Measured properties

When CeP (Fm-3m, rocksalt (B1), isostructural to B1 with delocalized Ce 4f) is measured, the transition pressure is 90 kbar.